Reported measurements

By experiment, one obtains for RbH2PO4 (at 600 nm, along c) a refractive index of 1.4784.

Measurements on PbSeO3 (at 589 nm, molybdomenite, middle principal value) yield a refractive index of 2.14.